Values from experiment

composition	melting point (measured) [°C]
H2O2 (solid)	-1.7
LiF	848.2
GdS	2020
NaBO2(H2O)4 (triclinic)	57
NaMgCl3 (incongruent)	465
YB2 (congruent)	2100
HfC (approximate value)	3890
CsLiF2	492
HF(H2O) (solid)	-35.4
Cr3Pt	1499
Mn	1260
In2S3	1072